composition & method & superconducting temperature [K] \\
\hline
Tm1.2Mo6Se8 (Chevrel phase, upper end of transition width, zero pressure) & experiment & 6.33 \\
Er1.2Mo6S8 (Chevrel) & experiment & 2 \\
V3Ge (Pm-3n, Cr3Si type) & experiment & 6.9 \\
LaO0.85F0.15FeAs & experiment & 10.5 \\
Tl2Ba2CaCu2O8 (2212, oxygen content nominal) & experiment & 110 \\
YBa2Cu3O6.73 (Pmmm, orthorhombic) & experiment & 69 \\
Mo2B & experiment & 4.74 \\
Ti0.985Fe0.015 (α^m (martensitic, hexagonal), midpoint of broad transition, about 30% superconducting fraction) & experiment & 2.8 \\
GdBa2Cu3O7 & experiment & 92 \\
Mo2C (L3' type) & experiment & 2.8 \\
EuFe2(As0.7P0.3)2 & experiment & 27 \\
PbMo5.1S6 (Chevrel phase) & experiment & 14.4 \\
K3C60 (approximate value) & experiment & 18 \\
Nb3Al & experiment & 18.67 \\
Mg1.14Mo6.6S8 (hR15) & experiment & 3.5 \\
K3C60 (Fm-3m, fcc, cryolite structure) & experiment & 19.8 \\